Experimental results

Cu (electrotechnical grade, 293 K) | lab-measured | resistivity 1.8 μΩ cm
Nb (298 K) | lab-measured | resistivity 15 μΩ cm
Cu0.256Au0.744 (alloy, 10 wt% Cu, 293 K) | lab-measured | resistivity 11 μΩ cm
Cu (conductivity, 298 K) | lab-measured | resistivity 1.7 μΩ cm
YB2 (298 K) | lab-measured | resistivity 39 μΩ cm
Nd | lab-measured | resistivity 70 μΩ cm
HfC (cubic, 293 K) | lab-measured | resistivity 40 μΩ cm
Hf (ideal, residual resistivity subtracted, 160 K) | lab-measured | resistivity 14 μΩ cm
Fe (amorphous, film, thin amorphous film) | lab-measured | resistivity 150 μΩ cm
Pd2Si (film, electron-beam reacted film on Si) | lab-measured | resistivity 38 μΩ cm
Cu (ideal pure strain-free limit, residual resistivity subtracted, 273 K) | lab-measured | resistivity 1.6 μΩ cm
Zn (at 0.90 of melting temperature) | lab-measured | resistivity 14 μΩ cm